Experimental results

## Ru(NH3)5Cl3
Measured results
unit cell: a = 13.418 Å, b = 10.501 Å, c = 6.777 Å